{"formula": "ErFe10.8Ti1.2 (I4/mmm, ThMn12 type)", "source": "measured", "Curie temperature [K]": 500}